Ti (from measured Young's modulus and Poisson's ratio, 298 K) | measured | shear modulus 44 GPa
Fe (Im-3m, bcc) | measured | shear modulus 82.28 GPa
Al (298 K) | measured | shear modulus 26.3 GPa
Ir (polycrystal, 293 K) | measured | shear modulus 209.6 GPa
CaCO3 (calcite, isotropic polycrystalline average) | measured | shear modulus 30.6 GPa
Ca | measured | shear modulus 7.5 GPa
MoSi2 (I4/mmm, tetragonal, sample density 5.991 g/cm3, about 96% dense) | measured | shear modulus 164.8 GPa
Tl | measured | shear modulus 3 GPa
ThO2 (ceramic, pore-free) | measured | shear modulus 100.6 GPa
KCl0.205Br0.795 (Fm-3m, rock salt, Hill average from single-crystal constants, 298 K) | measured | shear modulus 8.08 GPa
KCl (polycrystal, cubic, 293 K) | measured | shear modulus 10 GPa
Ni (typical value) | measured | shear modulus 76 GPa
Hf (commercially pure, 0.2-3% Zr, 293 K) | measured | shear modulus 56 GPa
TiZrHfBeCu (amorphous) | measured | shear modulus 36.1 GPa
MgAl2O4 (Fd-3m, spinel, from single-crystal constants, sqrt(c44(c11-c12)/2), 300 K) | measured | shear modulus 99.2 GPa
Cu (polycrystal, commercial wire, softened by heating to redness and quenching in water) | measured | shear modulus 46.4 GPa
KI (polycrystal, 298 K) | measured | shear modulus 5.8 GPa
Pt0.798Ir0.202 (1373 K) | measured | shear modulus 64.1 GPa
Nb | measured | shear modulus 39 GPa
Nb (quasi-isotropic, 298 K) | measured | shear modulus 36.94 GPa
Ni (polycrystal, annealed, commercial purity, 298 K) | measured | shear modulus 75.8 GPa
NaCl (polycrystal, cubic, polycrystalline average calculated from single-crystal elastic data, 293 K) | measured | shear modulus 15 GPa
Al (473 K) | measured | shear modulus 24.1 GPa
Ti (polycrystal, commercially pure 99.5 wt%, annealed, 298 K) | measured | shear modulus 39 GPa